TiO2 (P42/mnm, rutile, along c, 298 to 673 K) by measurement -> linear thermal expansion coefficient 10 10⁻⁶/K
Mo by measurement -> linear thermal expansion coefficient 5.4 10⁻⁶/K
Rh (mean coefficient) by measurement -> linear thermal expansion coefficient 8.3 10⁻⁶/K
VC (300 K) by measurement -> linear thermal expansion coefficient 6.6 10⁻⁶/K